Measured properties

composition, source, unit cell
"FeNi3 (Pm-3m, ordered Cu3Au type)", experimental, a = 3.552 Å
"TaMn2 (P63/mmc, MgZn2 type (C14))", experimental, "a = 4.858 Å, c = 7.956 Å"
"Ti7Fe4Ru18B8 (P4/mbm, 298 K)", experimental, "a = 17.487 Å, c = 2.962 Å"
"LaNi4.6Al0.4 (P6/mmm, CaCu5 type)", experimental, c = 4.03 Å
"AgRuF6 (tetragonal, KNbF6 type)", experimental, "a = 4.85 Å, c = 9.54 Å"
Cu2ZnGeSe4 (tetragonal), experimental, a = 5.613 Å
"Zr (P6/mmm, ω, high-pressure phase retained at atmospheric pressure, 298 K)", experimental, "a = 5.036 Å, c = 3.109 Å"
"Mn4Ta2O9 (hexagonal, Mn4Nb2O9 type)", experimental, "a = 5.337 Å, c = 14.333 Å"
"KAl0.819B0.181Si3O8 (sanidine, bulk synthesis composition)", experimental, "a = 8.591 Å, b = 12.983 Å, c = 7.149 Å"
"V3O5 (monoclinic, P2/c cell, 298 K)", experimental, "a = 10.004 Å, b = 5.04 Å, c = 9.854 Å"
"Pr3Co11B4 (P6/mmm, Ce3Co11B4 type, 298 K)", experimental, a = 5.145 Å
Cs4Si4Se10 (monoclinic), experimental, "a = 16.164 Å, b = 16.314 Å, c = 9.723 Å"
MnSnTa2O8 (wodginite), experimental, "a = 9.489 Å, b = 11.429 Å, c = 5.105 Å"
PbSnS2 (teallite), experimental, "b = 4.28 Å, c = 11.33 Å"
"TiS3 (monoclinic, ZrSe3 type B, first setting, unique axis c along chains)", experimental, "a = 4.973 Å, b = 8.714 Å, c = 3.433 Å"
"CdSe (P63mc, B4)", experimental, "a = 4.3 Å, c = 7.012 Å"
K2Cr2O7 (β), experimental, "a = 7.55 Å, b = 7.52 Å, c = 13.45 Å"
"BeAl2O4 (chrysoberyl, olivine type, 298 K)", experimental, "a = 9.404 Å, b = 5.476 Å, c = 4.427 Å"
"H2O (ice, hexagonal)", experimental, "a = 4.521 Å, c = 7.366 Å"
"Ni6S5 (γ (high-temperature modification), orthorhombic)", experimental, "a = 11.24 Å, b = 16.59 Å, c = 3.28 Å"
SrCO3 (orthorhombic), experimental, "a = 8.414 Å, b = 6.029 Å, c = 5.107 Å"
"LaAs (Fm-3m, NaCl type)", experimental, a = 6.137 Å
Ni3Ta2S8 (Nb2Pd3Se8 type), experimental, "a = 14.092 Å, b = 10.078 Å, c = 3.314 Å"
Ti (cph), experimental, a = 2.95 Å
"Cu65Ni15Ge20 (P4132, β-Mn type)", experimental, a = 6.272 Å
K2Ca(SO4)2(H2O) (syngenite), experimental, "a = 9.775 Å, b = 7.156 Å, c = 6.251 Å"
"CsFeF4 (α, orthorhombic, 298 K)", experimental, c = 6.557 Å
Nd7O6(BO3)(PO4)2 (monoclinic), experimental, b = 17.591 Å
NaCa3(UO2)(SO4)(CO3)3F(H2O)10 (schroeckingerite), experimental, "a = 9.69 Å, b = 16.83 Å, c = 14.26 Å"
"ZnTe (F-43m, zincblende)", experimental, a = 6.088 Å
CsLu(SO4)2(H2O)4 (monoclinic), experimental, "a = 6.67 Å, b = 18.497 Å, c = 8.637 Å"
"TlBa2Ca3Cu4O11 (P4/mmm, 1234)", experimental, "a = 3.85 Å, c = 19.1 Å"